compound	density (experimental) [kg/m³]
Fe (approximate, 293 K)	7900
Al2O3 (listed as alumina)	3975
KCl (sylvine)	1984
La (polycrystal, 800 K)	6140
Zr (polycrystal, 100 K)	6535
Ti (P63/mmc, polycrystal, α, hcp, commercially pure, ASTM Grade 1)	4512
Sb (rhombohedral, solid at the melting point, 904 K)	6535
Sb2S3	4610
Co0.4849Al0.5131 (Pm-3m, polycrystal, B2)	5916
Ni (99.9% pure, 293 K)	8906
MgAl2O4 (Fd-3m, spinel)	3581
Al (labelled pure)	2710
B	2435
Mg (hcp, solid at the melting point, 924 K)	1655
ZnO (bulk value)	5606
W (cubic m3m)	19200
Al (solid at melting point, 934 K)	2560
Cu (nominal building-material weight)	8907
Fe (bcc, solid at the melting point)	7265
Ga0.1Al0.9PO4	2760
Cr (1600 K)	6760
Er (100 K)	9105
Ni (commercially pure Ni 200)	8885
SiO2 (amorphous, 10 um silica fibre)	2200